composition	unit cell (lab-measured)
LiYbS2 (R-3m, α-NaFeO2 type)	a = 3.842 Å, c = 18.54 Å
Co5Zn21 (γ-brass)	a = 8.92 Å
ThAl3 (hexagonal)	a = 6.499 Å, c = 4.626 Å
B (P41212, tetragonal (T192))	a = 10.061 Å, c = 14.21 Å
K2SO4 (arcanite)	a = 7.476 Å, b = 10.071 Å, c = 5.763 Å
MgSO4(H2O)7 (orthorhombic)	a = 11.91 Å, b = 12.02 Å, c = 6.87 Å
LiCd (Fd-3m, B32)	a = 6.715 Å
TlHoTe2 (monoclinic)	a = 7.78 Å, b = 17.47 Å, c = 4.28 Å
CuPbTeO5(H2O) (powder, andychristyite, triclinic)	a = 5.323 Å, b = 7.099 Å, c = 7.521 Å
Pd2Zn (C37 type)	a = 5.35 Å, b = 7.65 Å, c = 4.14 Å
Rb3Sb (Fd-3m, Cs3Sb type)	a = 8.84 Å
Ca10(PO4)6(OH)2 (hydroxyapatite)	a = 9.432 Å, c = 6.881 Å
TlLa5S8 (I-43d, Th3P4 type)	a = 8.806 Å
Sr2P2O7 (P41, β)	a = 6.92 Å, c = 24.79 Å
Ag5SbS4 (stephanite)	c = 8.5 Å
TlBrO3 (R3m, KBrO3 type)	a = 6.149 Å, c = 8.049 Å
Mn3ZnC (Pm-3m, perovskite)	a = 3.93 Å
FeSe2 (marcasite, 298 K)	c = 3.583 Å
RhSb (MnP type (B31), Pbnm setting)	a = 6.333 Å, b = 5.952 Å, c = 3.876 Å
CaLu2S4 (MnY2S4 type)	a = 12.69 Å, b = 13.01 Å, c = 3.83 Å
MgCO3 (R-3c, magnesite)	a = 4.63 Å, c = 15.02 Å
VAl3 (tetragonal)	a = 3.78 Å, c = 8.322 Å
SmTaO4 (monoclinic)	c = 5.091 Å
ThTe3 (ZrSe3 type)	a = 6.14 Å, b = 4.31 Å, c = 10.44 Å
Er2WO6	a = 11.31 Å, b = 5.317 Å, c = 7.551 Å
BaAl4 (I4/mmm, BaAl4 type)	a = 4.54 Å, c = 11.16 Å
KCrO3F (I41/a, scheelite)	a = 5.46 Å, c = 12.89 Å
PbCO3 (aragonite type (cerussite), 299 K)	a = 6.152 Å, b = 8.436 Å, c = 5.195 Å
Li0.245Mg0.755 (Im-3m, A2, solid solution limit)	a = 3.516 Å
Gd2(W0.6667V1.3333)O7 (Fd-3m, cubic)	a = 10.234 Å
Er1.2Pr0.8Co13Fe4	a = 8.369 Å, c = 8.207 Å
Cd10(SeO3)8Br4(HBr)(H2O) (orthorhombic)	a = 10.882 Å, b = 16.275 Å, c = 18.728 Å